Values from experiment

[experimental] U (293 K): density = 18.92 g/cm³
[experimental] Cu1.93S (djurleite): density = 5.63 g/cm³
[experimental] Li2CO3 (given as specific gravity): density = 2.111 g/cm³
[experimental] U (β, 993 K): density = 18.13 g/cm³
[experimental] Mn15C4 (hexagonal): density = 7.3 g/cm³
[experimental] TeO2 (amorphous): density = 5.6 g/cm³
[experimental] Ge3Bi2Te6 (trigonal): density = 7.111 g/cm³
[experimental] Ca3TaAl3Si2O14 (P321, langasite type, 298 K): density = 4.04 g/cm³
[experimental] Mn0.10Ti0.90O (Fm-3m, NaCl type, pycnometric, includes lattice vacancies): density = 4.78 g/cm³
[experimental] ThOTe (P4/nmm, PbFCl type, X-ray density): density = 9.72 g/cm³
[experimental] LiTiO2 (Fm-3m, powder, cubic, disordered Li and Ti): density = 3.8 g/cm³
[experimental] In4Sn3O12 (rhombohedral, fluorite-related, theoretical (X-ray) density): density = 7.3 g/cm³
[experimental] Mn (293 K): density = 7.46 g/cm³
[experimental] Pb5Sb4S11 (α, monoclinic, mineral boulangerite): density = 6.21 g/cm³
[experimental] CuSeO3(H2O)2 (P212121, chalcomenite, calculated from X-ray cell): density = 3.4 g/cm³
[experimental] Cu3As (domeykite): density = 8 g/cm³
[experimental] CsIO4 (orthorhombic, 288 K): density = 4.259 g/cm³
[experimental] V2O5(H2O)3 (navajoite, monoclinic): density = 2.56 g/cm³
[experimental] Ag2S (acanthite): density = 7.3 g/cm³
[experimental] PbS (Fm-3m, galena, specific gravity): density = 7.58 g/cm³
[experimental] Mg3SiO4F2 (fluor-norbergite): density = 3.194 g/cm³
[experimental] In2S3 (P-3m1, γ, layered, stabilised with As): density = 4.75 g/cm³
[experimental] SrCO3 (strontianite, mineral, specific gravity): density = 3.7 g/cm³
[experimental] Nb3B2: density = 8 g/cm³